Pt (high-purity, 300 K) by measurement -> thermal conductivity 0.716 W/(cm K)
Ge (400 K) by measurement -> thermal conductivity 0.44 W/(cm K)
Bi (293 K) by measurement -> thermal conductivity 0.0836 W/(cm K)
NiO (200 K) by measurement -> thermal conductivity 0.8 W/(cm K)
Ho (provisional value, in the basal plane, 273.2 K) by measurement -> thermal conductivity 0.136 W/(cm K)
Mo (900 K) by measurement -> thermal conductivity 1.15 W/(cm K)
Cu (99.999% pure, 273 K) by measurement -> thermal conductivity 4 W/(cm K)
Sn (low temperature, purity-dependent, 4.2 K) by measurement -> thermal conductivity 56 W/(cm K)
BeO (300 K) by measurement -> thermal conductivity 3.1 W/(cm K)
Ir (fcc, 298 K) by measurement -> thermal conductivity 1.49 W/(cm K)
PtSb2 (8e+17 carriers per cm³, p-type, 77 K) by measurement -> thermal conductivity 1.13 W/(cm K)
SiO2 (quartz, recommended values, high purity, along c, 200 K) by measurement -> thermal conductivity 0.164 W/(cm K)
TiC (sample density 4.77 g/cm3, 1115 K) by measurement -> thermal conductivity 0.404 W/(cm K)
GeTe (lattice part, Bi-doped, p-type, 800 K) by measurement -> thermal conductivity 0.016 W/(cm K)
Ag (298 K) by measurement -> thermal conductivity 4.2 W/(cm K)
Mo (purity at least 99.9%, 5 K) by measurement -> thermal conductivity 0.73 W/(cm K)